Reported measurements

According to lab measurements, LaMo6S8 (Chevrel phase) has a superconducting temperature of 7 K. According to lab measurements, YBa2Cu2.95Ni0.05O7 (ceramic, nominal composition, oxygen content 7-delta) has a superconducting temperature of 82.8 K. According to lab measurements, Tl2Ba2CaCu2O8 (nominal composition) has a superconducting temperature of 110 K. In the laboratory, NbC shows a superconducting temperature of 11.1 K. According to lab measurements, YBa2Cu3O7 (ceramic, onset; oxygen content nominal) has a superconducting temperature of 91 K. According to lab measurements, YBa2Cu3O7 (film, on SrTiO3, processed at 835 C) has a superconducting temperature of 95 K. In the laboratory, Zn (P63/mmc, A3) shows a superconducting temperature of 0.905 K. In the laboratory, Bi2Sr2CaCu2O8 (orthorhombic Bi-2212) shows a superconducting temperature of 83 K. According to lab measurements, La has a superconducting temperature of 4.9 K. According to lab measurements, Nb3Al (Pm-3n, A15) has a superconducting temperature of 19 K. In the laboratory, YBa2Cu3O6.91 shows a superconducting temperature of 91 K. In the laboratory, Cu3.3Mo6S8 (low-temperature modification, high copper limit) shows a superconducting temperature of 4 K. According to lab measurements, Ti0.137Ta0.863 (polycrystal, β, homogenized and cold-worked) has a superconducting temperature of 7.1 K. In the laboratory, BiCu (P63/mmc, NiAs type) shows a superconducting temperature of 1.4 K. According to lab measurements, Ga (zero field) has a superconducting temperature of 1.1 K. According to lab measurements, Bi2Sr2CaCu2O8 (2212) has a superconducting temperature of 84 K. In the laboratory, Re0.64Ta0.36 (A12) shows a superconducting temperature of 1.46 K. According to lab measurements, PdBiTe (pyrite type) has a superconducting temperature of 1.2 K. According to lab measurements, K0.05MoO2 (P21/c, polycrystal, oxygen-deficient) has a superconducting temperature of 4 K. According to lab measurements, LiTi2O4 has a superconducting temperature of 13 K. According to lab measurements, TiRuP (P-62m, ordered Fe2P type, onset, arc-melted) has a superconducting temperature of 1.33 K. In the laboratory, V shows a superconducting temperature of 5.41 K. In the laboratory, YBa2Cu3O6.97 (ceramic, orthorhombic) shows a superconducting temperature of 91 K. In the laboratory, LuRu4B4 (tI72 (LuRu4B4 type)) shows a superconducting temperature of 2 K. In the laboratory, BeB2.75 shows a superconducting temperature of 0.7 K. In the laboratory, La1.86Sr0.14CuO4 (as-grown, oxygen content 4-y not determined) shows a superconducting temperature of 38 K. According to lab measurements, Ge0.55Nb3.45 (Pm-3n, A15) has a superconducting temperature of 4.9 K. According to lab measurements, NbN (Fm-3m, B1 (NaCl type)) has a superconducting temperature of 17.8 K. In the laboratory, Rb3C60 (powder) shows a superconducting temperature of 29.5 K. According to lab measurements, Mo3Tc (Pm-3n, A15) has a superconducting temperature of 15 K. According to lab measurements, Ni0.1Zr0.9 has a superconducting temperature of 1.5 K. According to lab measurements, HgBa2Ca3Cu4O10 (Hg-1234, nominal formula) has a superconducting temperature of 123 K.